Values from experiment

Measurements on Mg yield a melting point of 922.7 K.
Measurements on CuI yield a melting point of 879.15 K.